Laboratory data

formula & method & bulk modulus [GPa] \\
\hline
YSe & experiment & 82 \\
KCl (isothermal, 450 K) & experiment & 15.2 \\
Al2O3 (R-3c, corundum, adiabatic, 298 K) & experiment & 253.5 \\
MgSiO3 (enstatite, adiabatic) & experiment & 107.5 \\
C (Fd-3m, diamond) & experiment & 450 \\
MgF2 (P42/mnm, rutile, isothermal) & experiment & 101.6 \\
(NH4)H2PO4 (tetragonal, Reuss value from single-crystal elastic constants, 293 K) & experiment & 25.3 \\
Mg2SiO4 (β-phase, adiabatic, Voigt-Reuss-Hill average, 298 K) & experiment & 174 \\
GdMnO3 (orthorhombic) & experiment & 190 \\
Te & experiment & 21 \\
MnO (Fm-3m, rock salt, from stiffness constants) & experiment & 154.3 \\
B (R-3m, α-rhombohedral (R-12)) & experiment & 224 \\
PbWO4 (I41/a, scheelite, isothermal, K' fixed at 4, 298 K) & experiment & 64 \\
SmS (Fm-3m, cubic) & experiment & 47 \\
Al (300 K) & experiment & 73 \\
SrO (Fm-3m, rock salt, adiabatic, 298 K) & experiment & 91.21 \\